composition, source, density [g/cm³]
K1.67Na0.33B4O5(OH)4(H2O)3 (hexagonal), experimental, 1.83
K (printed as specific gravity), experimental, 0.87
"TlHgAsS3 (P21/c, christite, directly measured, synthetic sample)", experimental, 6.2
"N2 (hexagonal, 40 K)", experimental, 0.987
Mg6Al2(OH)16CO3(H2O)4 (manasseite), experimental, 2.05
HgGa2Te4, experimental, 6.481
Os (X-ray density), experimental, 22.7
"NaCrS2 (R-3m, caswellsilverite, calculated from cell)", experimental, 3.3